Values from experiment

- ZnAl2O4 (at 589 nm, gahnite): refractive index (measured) 1.78
- CaCO3 (Pnma, at 589 nm, aragonite, mean refractive index over directions): refractive index (measured) 1.632
- Ca(H2PO4)2(H2O)1 (at 589 nm, least principal value): refractive index (measured) 1.4932
- Ca2MgSi2O7 (at 589 nm, åkermanite, along c): refractive index (measured) 1.64
- ZrO2 (film, at 1000 nm): refractive index (measured) 2
- ZnAl2(PO4)2(OH)2(H2O)3 (at 589 nm, kleemanite, least principal value): refractive index (measured) 1.598
- NaB3O5(H2O)2 (C2/c, at 589 nm, ameghinite, greatest principal value): refractive index (measured) 1.538
- BaTiO3 (visible and infrared): refractive index (measured) 2.4
- PbTiO3 (at 589 nm): refractive index (measured) 2.6977
- Mn3Al2(SiO4)3 (Ia-3d, at 589 nm, garnet (spessartine), natural gem mineral): refractive index (measured) 1.81
- LiB3O5: refractive index (measured) 1.6
- HAl(UO2)4(PO4)4(H2O)40 (P42/n, at 589 nm, uranospathite, greatest principal value): refractive index (measured) 1.521